{"formula": "Cs", "source": "measured", "unit cell": "a = 6.13 Å"}
{"formula": "K0.20MoO2 (polycrystal, monoclinic MoO2 type, nominal K content, oxygen-deficient (delta unspecified))", "source": "measured", "unit cell": "a = 5.604 Å, b = 4.856 Å, c = 5.623 Å"}
{"formula": "SrH2 (orthorhombic)", "source": "measured", "unit cell": "a = 7.358 Å, b = 6.377 Å, c = 3.882 Å"}
{"formula": "Ti0.45Cr0.55N (Fm-3m, film, NaCl type, vacuum-arc coating, 1 kV bias, 6.1 GPa compressive residual stress)", "source": "measured", "unit cell": "a = 4.223 Å"}
{"formula": "Tl2Cd2(SO4)3 (P213, langbeinite)", "source": "measured", "unit cell": "a = 10.385 Å"}
{"formula": "Rb2ThO3 (hexagonal, Rb2PbO3 type)", "source": "measured", "unit cell": "a = 3.75 Å, c = 19.7 Å"}
{"formula": "Sr(Ga0.5Nb0.5)O3 (perovskite)", "source": "measured", "unit cell": "a = 3.946 Å"}
{"formula": "Mn2SiO4 (tephroite (olivine type))", "source": "measured", "unit cell": "a = 4.9 Å, b = 10.6 Å, c = 6.25 Å"}
{"formula": "PdCl2 (orthorhombic, infinite-chain form)", "source": "measured", "unit cell": "a = 3.81 Å, b = 3.34 Å, c = 11 Å"}
{"formula": "BaPdS2 (BaNiO2 type)", "source": "measured", "unit cell": "a = 6.783 Å, b = 10.634 Å, c = 5.627 Å"}
{"formula": "Bi2Sr2CaCu2O8 (body-centered tetragonal)", "source": "measured", "unit cell": "c = 30.6 Å"}
{"formula": "Na8Eu2(Si2Te6)2", "source": "measured", "unit cell": "c = 8.439 Å"}
{"formula": "Sr(NO3)2 (G2_1)", "source": "measured", "unit cell": "a = 7.83 Å"}
{"formula": "CuPd (Pm-3m, CsCl type)", "source": "measured", "unit cell": "a = 2.988 Å"}
{"formula": "VSi2 (hexagonal)", "source": "measured", "unit cell": "c = 6.359 Å"}
{"formula": "Nb3Pt (Pm-3n, A15)", "source": "measured", "unit cell": "a = 5.155 Å"}